PdS (298 K) by measurement -> formation enthalpy -71 kJ/mol
Nb2N by measurement -> formation enthalpy -256 kJ/mol
Pb5Bi12Se23 (298 K) by measurement -> formation enthalpy -1500 kJ/mol
K4Fe(CN)6(H2O)3 (298 K) by measurement -> formation enthalpy -1470 kJ/mol
Sr(NO3)2 by measurement -> formation enthalpy -967 kJ/mol
NbO (298 K) by measurement -> formation enthalpy -406 kJ/mol
CdTe (ZnS type, 298 K) by measurement -> formation enthalpy -102 kJ/mol
CuCl2 (298 K) by measurement -> formation enthalpy -206 kJ/mol
CsCl (298 K) by measurement -> formation enthalpy -447 kJ/mol
KrF2 (solid, 298 K) by measurement -> formation enthalpy 16 kJ/mol
CaAl2SiO6 (Ca-Al pyroxene, 298.15 K) by measurement -> formation enthalpy -3300 kJ/mol
GdH2 (298 K) by measurement -> formation enthalpy -196 kJ/mol